B₆P is a wide-gap material with a bandgap of 3.3 eV. Ag₆Ge₁₀P₁₂ has a 0.76 eV bandgap.